- Ti: Vickers hardness (measured) 0.7 GPa
- ZrN (δ): Vickers hardness (measured) 12.2 GPa
- ReB2 (asymptotic (high-load) hardness): Vickers hardness (measured) 26.6 GPa
- (ZrO2)0.97(Y2O3)0.03 (ceramic, tetragonal, hot-pressed, 99.5% dense, 298 K): Vickers hardness (measured) 14 GPa
- Si3N4 (ceramic, β, micro-hardness): Vickers hardness (measured) 25 GPa
- BaMoO3 (cubic perovskite): Vickers hardness (measured) 3.2 GPa
- Si (298 K): Vickers hardness (measured) 6.9 GPa
- GaN (average over 0.5-3 N loads, 298 K): Vickers hardness (measured) 10.8 GPa